As measured, Gd5Si2.06Ge1.94 is found to have a Curie temperature of 291 K. As measured, La0.6Ca0.3Ag0.1MnO3 is found to have a Curie temperature of 267 K. Er1.2Pr0.8Co13Mn4 (P63/mmc, Th2Ni17 type) was studied experimentally, and its Curie temperature equals 598 K. As measured, La0.6Eu0.1Sr0.3MnO3 (polycrystal, orthorhombic) is found to have a Curie temperature of 343 K. Dy3Fe27.9V1.1H3.9 (C2/m, powder) was studied experimentally, and its Curie temperature equals 527 K. MnSe2 (P-3m1, monolayer) was studied experimentally, and its Curie temperature equals 300 K. As measured, Gd (α) is found to have a Curie temperature of 297 K. La0.7Ba0.2Ca0.1Mn0.9Sn0.1O3 was studied experimentally, and its Curie temperature equals 290 K. As measured, La12Fe57.5As41 (approximate) is found to have a Curie temperature of 125 K. Gd2Co7 was studied experimentally, and its Curie temperature equals 775 K. As measured, PrFeSi2 is found to have a Curie temperature of 26 K. Fe5C2 (χ (Hägg carbide), approximate) was studied experimentally, and its Curie temperature equals 521 K. SrFe12O19 (P63/mmc, magnetoplumbite) was studied experimentally, and its Curie temperature equals 746 K. As measured, Gd2Fe14BH4.4 is found to have a Curie temperature of 698 K. As measured, In0.93Mn0.07As (film, 30 nm layer on GaSb) is found to have a Curie temperature of 40 K. As measured, SrRuO3 (Pnma, orthorhombic perovskite, GdFeO3 type, bulk) is found to have a Curie temperature of 165 K. Dy0.5Er0.5Al2 (Fd-3m, cubic Laves (MgCu2 type)) was studied experimentally, and its Curie temperature equals 37.8 K. Mn0.33TaS2 (P6322) was studied experimentally, and its Curie temperature equals 80 K. As measured, CoCrFeNi is found to have a Curie temperature of 130 K. CoFe2Se4 was studied experimentally, and its Curie temperature equals 125 K. Pb2MnReO6 (Mn3+ Re5+ compound) was studied experimentally, and its Curie temperature equals 103 K. As measured, Pd3Fe (Pm-3m, polycrystal, Cu3Au type, atomically ordered) is found to have a Curie temperature of 530.7 K. As measured, La0.7Sr0.3MnO3 (perovskite) is found to have a Curie temperature of 350 K. UGaPt (P-62m, Fe2P type) was studied experimentally, and its Curie temperature equals 79 K.